Researchers measured KNO2 and found that its transition pressure is 6.3 kbar.
Researchers measured NiF2 (P42/mnm, rutile, to orthorhombic CaCl2 type, continuous, approximate onset, hydrostatic) and found that its transition pressure is 20 kbar.
Researchers measured Am (Fm-3m, ccp, to monoclinic structure) and found that its transition pressure is 100 kbar.
Researchers measured TeO2 (ferroelastic or co-elastic transition) and found that its transition pressure is 9 kbar.
Researchers measured H2O (P42/nmc, ice VI, to ice VII, 354.75 K) and found that its transition pressure is 22 kbar.
When HgCl2 (IV, to phase II, postulated space group Th6 (Pa3)) is measured, the transition pressure is 19 kbar.
When BaF2 (Fm-3m, fluorite, to orthorhombic alpha-PbCl2 structure, 298 K) is measured, the transition pressure is 31 kbar.
When Mg2SiO4 (β, to spinel, approximate, above 1000 C) is measured, the transition pressure is 200 kbar.